Values from experiment

composition	refractive index (lab-measured)
PbSO4 (at 589 nm, middle principal value)	1.8832
NaBF4 (at 589 nm, greatest principal value)	1.307
ZnS (polycrystal, at 1000 nm, CVD, 298 K)	2.2923
Mg(OH)2 (at 589 nm, brucite, anisotropic crystal)	1.5617
Al (at 950 nm)	1.75
Pt(NH3)2(NO2)2 (at 589 nm, trans isomer, least principal value)	1.531
GaN (F-43m, zincblende, low-frequency value)	2.34
LiNbO3 (at 1014 nm, along c)	2.16
PbO (P4/nmm, at 671 nm, litharge (tetragonal, B10), along c)	2.535
NaBF4 (at 589 nm, ferrucite, least principal value)	1.301
NaH2AsO4(H2O)2 (at 589 nm, orthorhombic, least principal value)	1.4794
LiInS2 (at 600 nm, along c)	2.2536